Experimental results

| composition | band gap [eV], measured |
|---|---|
| Si (indirect, 298 K) | 1.1 |
| CsSb (P212121) | 0.6 |
| Ne (Fm-3m, fcc) | 21.7 |
| Al2Se3 (defect wurtzite, 300 K) | 3.1 |
| GaAs (298 K) | 1.4 |
| CuInSe2 (film, direct, wavelength modulated absorption, 300 K) | 1.0 |
| CdTe (n-type) | 1.4 |
| BiSBr (Pnma, SbSI type) | 1.9 |
| Sb2Te3 (hexagonal, 300 K) | 0.2 |
| ZnGeP2 (300 K) | 2.1 |
| ZnO (Al-doped) | 3.3 |
| BaZrO3 | 5.0 |
| ZnS (P63mc, wurtzite, low temperature, from optical absorption edge) | 3.9 |
| GaAs (F-43m, zinc blende, direct, low temperature) | 1.5 |
| AlSb (thermal gap, from slope of conductivity against temperature, intrinsic conductivity slope) | 1.6 |
| In0.48Ga0.52P (lattice matched to GaAs) | 2.0 |
| CuSbSe2 | 1.1 |
| ZnSe (direct, 300 K) | 2.7 |
| Ag0.8In1.2Te2.2 (indirect, 298 K) | 0.9 |
| Ga0.6Bi1.8Fe0.6SbO7 (Fd-3m, pyrochlore) | 2.0 |
| Te (4.2 K) | 0.3 |
| GaN (3C, direct, 298 K) | 3.2 |
| InP (direct, Varshni fit extrapolated to 0 K, 0 K) | 1.4 |
| As2Te3 (P21/c) | 1.0 |
| GaSb (0 K value from Varshni fit to temperature dependence, 0 K) | 0.8 |
| HgGaInS4 (hexagonal) | 2.4 |
| SnSe | 0.9 |
| AgF (indirect) | 2.8 |
| Fe2O3 (approximate) | 2.2 |
| CsCuS6 | 2.2 |
| Ce2S3 | 2.1 |
| CuInSe2 (chalcopyrite, 298 K) | 1.0 |